According to lab measurements, UPd2Si2 (I4/mmm, ThCr2Si2 type) has a Néel temperature of 133 K.

According to lab measurements, CeIn3 (Pm-3m, AuCu3 type, bulk, approximate) has a Néel temperature of 10 K.

In the laboratory, Tb (approximate; antiferromagnetic between Curie and Neel points) shows a Néel temperature of 229 K.

In the laboratory, NdAg2In (Fm-3m, L2_1 (Heusler)) shows a Néel temperature of 2.5 K.

According to lab measurements, Ce0.9La0.1Ru2Si2 has a Néel temperature of 4 K.

According to lab measurements, NpCo2 (Fd-3m, MgCu2 type, approximate) has a Néel temperature of 15 K.

In the laboratory, LuFe6Ge6 (P6/mmm, HfFe6Ge6 type) shows a Néel temperature of 452 K.

According to lab measurements, HgBa2Ca4Cu5O12 (Hg-1245, approximate, underdoped inner CuO2 planes only, O12+delta) has a Néel temperature of 60 K.

According to lab measurements, NiO (Fm-3m, NaCl type, from 111Cd probe) has a Néel temperature of 543 K.

According to lab measurements, (NH3)K3C60 (approximate) has a Néel temperature of 37 K.

According to lab measurements, NiTiO3 (R-3, ilmenite) has a Néel temperature of 23.2 K.

According to lab measurements, La2CuO4 has a Néel temperature of 290 K.

According to lab measurements, Fe0.5Mn0.5 has a Néel temperature of 519 K.

In the laboratory, CeAg0.5Cu1.5In shows a Néel temperature of 5.5 K.

In the laboratory, Tb0.64Y0.36Sb shows a Néel temperature of 8.5 K.

In the laboratory, FeCl2 (hexagonal layered) shows a Néel temperature of 24 K.